Some typical values of the bandgap are 2.4 eV for CuGa₃S₅, 2.1 eV for ZnSc₂S₄, 2.7 eV for CaLa₂S₄, 0.4 eV for CoPS, 1.8 eV for Pb₅S₂I₆ and 3.29 eV for Na₂Ga₂GeS₆.